Values from experiment

As measured, Li (polycrystal, for Ag, 340 to 434 K) is found to have an activation energy of diffusion of 54 kJ/mol. As measured, Pu0.4Zr0.6 (intrinsic diffusion in alloy, for Zr) is found to have an activation energy of diffusion of 168 kJ/mol. Ca (Im-3m, bcc, for C) was studied experimentally, and its activation energy of diffusion equals 98 kJ/mol. Ag0.83Au0.17 (for Ag, 903 to 1283 K) was studied experimentally, and its activation energy of diffusion equals 184 kJ/mol. As measured, MgAl2.4O4.6 (for O, 1774 to 1989 K) is found to have an activation energy of diffusion of 443 kJ/mol. UO2 (for H, 773 to 1273 K) was studied experimentally, and its activation energy of diffusion equals 60 kJ/mol. Mg2SiO4 (forsterite, for Fe) was studied experimentally, and its activation energy of diffusion equals 162 kJ/mol. Cu (polycrystal, for Ce, 1039 to 1220 K) was studied experimentally, and its activation energy of diffusion equals 116 kJ/mol. As measured, Ag (for O) is found to have an activation energy of diffusion of 46 kJ/mol. As measured, Pd (for Pd, 1333 to 1773 K) is found to have an activation energy of diffusion of 266 kJ/mol. As measured, W0.61Mo0.39 (for W, 2373 to 2873 K) is found to have an activation energy of diffusion of 486 kJ/mol. As measured, Fe2O3 (polycrystal, α, for Fe, 1223 to 1323 K) is found to have an activation energy of diffusion of 419 kJ/mol.